Experimental results

Experiment gives ThO2 (ceramic, true density) a density of 10 g/cm³.

Experiment gives NaAlSiO4 (nepheline, specific gravity of mineral) a density of 2.6 g/cm³.

Experiments find that Al(UO2)3O(PO4)2(OH)(H2O)7 (upalite, monoclinic) has a density of 3.9 g/cm³.

Experiments find that Cu3Al4(PO4)3(OH)9(H2O)4 (zapatalite, measured specific gravity) has a density of 3.016 g/cm³.

Experiment gives Al4C3 (given as specific gravity) a density of 2.99 g/cm³.

Experiments find that Ca2SiO4 (Pnma, γ (olivine structure), 293 K) has a density of 2.97 g/cm³.

Experiments find that Cr7C3 (P31c, trigonal) has a density of 6.915 g/cm³.

Experiments find that NH3OHBr (monoclinic, 295 K) has a density of 2.35 g/cm³.

Experiment gives CaHPO4(H2O)2 (brushite, 289 K) a density of 2.306 g/cm³.

Experiments find that Gd2(SO4)3(H2O)8 (monoclinic, 287.8 K) has a density of 3.01 g/cm³.

Experiments find that SiO2 (amorphous, Type V, dry synthetic) has a density of 2.201 g/cm³.

Experiments find that SiC (ceramic, 6H + 15R, hot-pressed) has a density of 3.22 g/cm³.